compound	activation energy of ionic conduction (measured) [eV]
NaN3 (along c, 543 to 603 K)	1.82
Nd2GeO5 (low-temperature region, below bend at 950 K, for O)	1.09
BaCl2 (powder, pressed powder, 583 to 1033 K)	0.43
CuTeCl (for Cu)	0.46
La0.9Sr0.1Ga0.9Mg0.1O2.9 (perovskite, extrinsic, acceptor-doped, for O)	1.02
Ce0.9Sm0.1O1.95 (ceramic, from Arrhenius fit of sigma*T, for O)	0.66
CsNO3 (polycrystal, 493 to 543 K)	0.74
TlBr (423 to 673 K)	0.73
CsCl (Pm-3m, CsCl structure, 603 to 742 K)	1.04
Li7P2.9S10.85Mo0.01 (triclinic, for Li)	0.235
Na4Co7(AsO4)6 (for Na)	1
NaBr (extrinsic, low-temperature range, 523 to 673 K)	0.8
Al2O3 (extrinsic, Co-doped, mobility enthalpy, Al interstitials assumed carriers, for Al, in the basal plane)	3.97
Ce0.79Mn0.01Gd0.2O2 (ceramic, bulk (grain) conduction, oxygen-deficient O2-delta, for O)	0.86
CuBr (α, for Cu, 743 to 761 K)	0.4197
Sm0.2Ce0.8O1.9 (ceramic, total conductivity, dominated by grain-boundary resistance, solid-state reaction sample, for O)	1.01
Na2SiS3 (amorphous, glass, dc conductivity, for Na)	0.43
Mg0.6Al0.2Ti1.8(PO4)3 (for Mg)	1.33
Gd2Zr2O7 (Fd-3m, pyrochlore, for O)	1.13
Cu2Se (polycrystal, ionic part of conductivity, for Cu, 853 to 1023 K)	0.17
CaO (for O)	3.5
H2O (ice, for H)	0.6
PbI2 (partial conductivity of iodide ions, for I, 423 to 648 K)	0.4059
RbAg4I5 (for Ag, 118 to 473 K)	0.07